Reported measurements

Researchers measured Ta (298 K) and found that its density is 17 g/cm³.

When CoSO4(H2O) (monoclinic, 298 K) is measured, the density is 3.1 g/cm³.

When SeO2 (selenolite, 299 K) is measured, the density is 4.2 g/cm³.

Researchers measured TlAl(SO4)2(H2O)12 and found that its density is 2.3 g/cm³.

When NiTe2 (P-3m1, powder, CdI2 type, X-ray density, second preparation) is measured, the density is 7.5 g/cm³.

When Mg(NO3)2(H2O)6 (P21/c, calculated from unit cell) is measured, the density is 1.6 g/cm³.

When W (bcc, 293 K) is measured, the density is 19 g/cm³.

Researchers measured SiC (polycrystal, chemical vapour composite, beta-SiC seeded with alpha-SiC grains, 298 K) and found that its density is 3.2 g/cm³.

When Na2B5O7(OH)3(H2O)2 (P-1, ezcurrite, X-ray density) is measured, the density is 2 g/cm³.

When MgAl2O4 (Fd-3m, spinel, specific gravity, for the ideal composition) is measured, the density is 3.5 g/cm³.

Researchers measured NdBr3 (Cmcm, PuBr3 type) and found that its density is 5.3 g/cm³.

When Pb3SeO5 (tetragonal, calculated from X-ray cell) is measured, the density is 7.9 g/cm³.

Researchers measured Mo3Si (cubic, theoretical density) and found that its density is 9 g/cm³.

When Al2O3 (corundum) is measured, the density is 4 g/cm³.

When Be (P63/mmc, hcp, 298 K) is measured, the density is 1.8 g/cm³.

When Sm is measured, the density is 7.5 g/cm³.

When XeF2 (I4/mmm, tetragonal, calculated from crystal structure) is measured, the density is 4.3 g/cm³.

When TlClO4 (orthorhombic) is measured, the density is 4.8 g/cm³.

When Cu4SnS4 (α, monoclinic, from X-rays, 170 K) is measured, the density is 5 g/cm³.

When PuSi2 (α, tetragonal, theoretical density) is measured, the density is 9.1 g/cm³.

When FeTa2O6 (ferrotantalite, orthorhombic, mineral) is measured, the density is 8 g/cm³.

Researchers measured W2N (fcc) and found that its density is 18 g/cm³.

Researchers measured CaBr2(H2O)6 (298 K) and found that its density is 2.3 g/cm³.

When KHg (KHg type, triclinic) is measured, the density is 5.5 g/cm³.